In the laboratory, Sm0.4Y0.6Fe10.7Ti1.3 (tetragonal 1:12, 298 K) shows a magnetic anisotropy constant of 3.2 MJ/m³.
According to lab measurements, Mn4N (film, uniaxial, perpendicular easy axis, 10 nm epitaxial film on SrTiO3) has a magnetic anisotropy constant of 0.11 MJ/m³.
According to lab measurements, Ni0.80Fe0.20 (Fm-3m, fcc (A1), K1, approximate) has a magnetic anisotropy constant of -0.001 MJ/m³.
According to lab measurements, Fe0.5Co0.1Ni0.4 (K1; composition in %, 293 K) has a magnetic anisotropy constant of 0.0061 MJ/m³.
In the laboratory, BaFe12O19 (P63/mmc, magnetoplumbite, 298 K) shows a magnetic anisotropy constant of 0.33 MJ/m³.
In the laboratory, BaCo0.3Fe17.7O27 (P63/mmc, W-type hexaferrite, K1, 77 K) shows a magnetic anisotropy constant of 0.25 MJ/m³.
In the laboratory, SrRuO3 (Pnma, orthorhombic perovskite) shows a magnetic anisotropy constant of 0.64 MJ/m³.
According to lab measurements, CuFe2O4 (K1, 77 K) has a magnetic anisotropy constant of -0.021 MJ/m³.
According to lab measurements, Co (hexagonal, uniaxial KU1, 298 K) has a magnetic anisotropy constant of 0.41 MJ/m³.
In the laboratory, (Gd0.95Tb0.05)24Fe76 (amorphous, film, uniaxial Ku, perpendicular to film) shows a magnetic anisotropy constant of 0.035 MJ/m³.
In the laboratory, Al0.105Fe2.877O4 (K1, 200 K) shows a magnetic anisotropy constant of -0.015 MJ/m³.
According to lab measurements, Gd0.982Tb0.018 (hexagonal, K1; composition given as 1.8 wt% Tb, 190 K) has a magnetic anisotropy constant of -0.29 MJ/m³.